Laboratory data

compound & method & unit cell \\
\hline
K2SO4 (arcanite) & experiment & a = 5.743 Å, b = 10.028 Å, c = 7.439 Å \\
TlI (powder, high-temperature cubic, metastable at room temperature, 293 K) & experiment & a = 4.211 Å \\
ErS (Fm-3m, NaCl type, 298 K) & experiment & a = 5.422 Å \\
In(OH)3 (Im-3, cubic) & experiment & a = 7.923 Å \\
Hg2TeO3 (magnolite) & experiment & a = 5.958 Å, b = 10.576 Å, c = 3.749 Å \\
KMgCl3(H2O)6 (carnallite) & experiment & a = 16.119 Å, b = 22.47 Å, c = 9.551 Å \\
FeO2H (α) & experiment & a = 4.609 Å, b = 10.03 Å, c = 3.046 Å \\
SiC (α, wurtzite type) & experiment & a = 3.08 Å \\
Cu4SnS4 (β, orthorhombic) & experiment & c = 6.412 Å \\
Mg2SnO4 (Fd-3m, spinel) & experiment & a = 8.65 Å \\
Fe3O4 (Fd-3m, spinel, natural sample, 298 K) & experiment & a = 8.394 Å \\
BaFeF5 (tetragonal) & experiment & a = 14.92 Å, c = 7.61 Å \\